Experimental results

Task: give the experimental result for Fe7Se8 (NiAs type).
Answer: Curie temperature 448 K

Task: give the experimental result for SmCo2Fe2B.
Answer: Curie temperature 768 K

Q: What Curie temperature has been measured for Zn0.944Mn0.056GeP2 (chalcopyrite, insulating, sealed ampoule growth)?
A: 312 K.

Q: What Curie temperature has been measured for Ho (approximate value)?
A: 20 K.

Q: What Curie temperature has been measured for EuSe (zero field, antiferromagnetic between 2.8 and 4.6 K)?
A: 2.8 K.

Task: give the experimental result for Fe (crystalline).
Answer: Curie temperature 1043 K

Q: What Curie temperature has been measured for Gd5Si2.094Ge1.906?
A: 303 K.

Task: give the experimental result for Co (approximate, rounded value).
Answer: Curie temperature 1400 K

Q: What Curie temperature has been measured for Pd0.9865Mn0.0135?
A: 4.5 K.

Q: What Curie temperature has been measured for In2Mn2O7 (Fd-3m, pyrochlore)?
A: 120 K.

Q: What Curie temperature has been measured for GdY5Fe23 (Fm-3m, powder, Th6Mn23 type)?
A: 519 K.

Q: What Curie temperature has been measured for NdMn2Ge1.6Si0.4 (I4/mmm, polycrystal, ThCr2Si2 type, intralayer antiferromagnetic to canted ferromagnetic, approximate)?
A: 330 K.

Q: What Curie temperature has been measured for NiFe2O4 (Fd-3m, inverse spinel)?
A: 870 K.

Q: What Curie temperature has been measured for Gd (P63/mmc, hcp)?
A: 289 K.

Task: give the experimental result for Gd2Ni17.
Answer: Curie temperature 205 K

Task: give the experimental result for Er0.75Pr0.25 (polycrystal).
Answer: Curie temperature 37.5 K